Band gap
- Cu2ZnGeSe4: 1.63 eV
- Na2ZnGe2S6: 3.25 eV